composition	unit cell (measured)
C (carbyne C XIV)	a = 8.7 Å, c = 9.56 Å
Bi4Ti3O12	a = 5.448 Å, b = 5.411 Å, c = 32.83 Å
Be5Fe (Fd-3m, C15 (MgCu2 type))	a = 5.884 Å
Zr3Y4O12 (R-3, powder, δ-phase, rhombohedral)	a = 9.735 Å, c = 9.109 Å
MnS (α, synthetic, 299 K)	a = 5.224 Å
Nd5Co2B6H7 (R-3m, 298 K)	a = 5.407 Å, c = 27.71 Å
HK(UO2)(SiO4)(H2O)1.5 (boltwoodite)	a = 7.073 Å, b = 7.064 Å, c = 6.638 Å
USn3 (Pm-3m, polycrystal, Cu3Au type, 298 K)	a = 4.61 Å
Mn5Si3 (P63/mcm, hexagonal D8_8)	a = 6.898 Å, c = 4.802 Å
Ca0.5YSiO4 (nepheline type)	a = 10.79 Å, c = 8.8 Å
Li0.56WO3 (Pm-3m, cubic perovskite)	a = 3.722 Å
MgCo0.35Al1.65O3.65F0.35 (Fd-3m, spinel)	a = 8.093 Å
Mn3O4 (I41/amd, hausmannite)	a = 5.71 Å, c = 9.37 Å
V2MgO4 (Fd-3m, spinel structure)	a = 8.39 Å
La4Ge3Se8S4 (rhombohedral)	a = 19.898 Å, c = 8.298 Å
MgNd (Pm-3m, CsCl type)	a = 3.881 Å